| compound | thermal conductivity [W/(m K)], experimental |
|---|---|
| Mg (highest-purity specimen, 100 K) | 169 |
| Bi (solid at the melting point, 545 K) | 7.6 |
| Fe0.5Ni0.5Sb3 (Im-3, skutterudite, lattice part, approximate) | 3 |
| Y2O3 (cubic, 823 K) | 4 |
| ZrSiO4 (ceramic, zircon, corrected to zero porosity, 473 K) | 5.7 |
| Si (film, polysilicon, CMOS gate layer, 300 K) | 25 |
| SiO2 (amorphous, fused quartz, 1100 K) | 2 |
| BeO (ceramic, corrected to zero porosity, 373 K) | 220 |
| MgCl2 (373 K) | 1.8 |
| SiO2 (α-quartz, in the basal plane, 373 K) | 5.5 |
| SiC (ceramic, pressureless sintered, 98-99% SiC, <2% porosity, guideline value, 873 K) | 50 |
| Al2O3 (ceramic, corundum, sintered, density 3.65 g/cm3) | 23 |
| CsI (300 K) | 1.1 |
| TaB2 (P6/mmm, AlB2 type) | 11 |
| B (800 K) | 8 |
| BeO (ceramic, 99% BeO, 2.9 g/cm3, 373 K) | 167 |
| TiC (ceramic, cubic) | 17 |
| C (diamond, typical value) | 2100 |
| YLiF4 (I41/a, tetragonal, doped with 1 at% Nd) | 6 |
| PbTe | 2.8 |
| Tl2Te3 (polycrystal, lattice part, hot-pressed, approximate) | 0.5 |
| UO2 (Fm-3m, fluorite, 298 K) | 8.7 |
| K | 94 |
| Bi2Te3 (3e+17 carriers per cm³, n-type, 194 K) | 3 |